Laboratory data

When CrSb (P63/mmc, NiAs type, approximate) is measured, the Néel temperature is 673 K.
Researchers measured HoAu2 and found that its Néel temperature is 9 K.
When Fe2O3 (R-3c, hematite, canted antiferromagnet) is measured, the Néel temperature is 948 K.
When GdMo6S8 (ceramic, Chevrel) is measured, the Néel temperature is 0.85 K.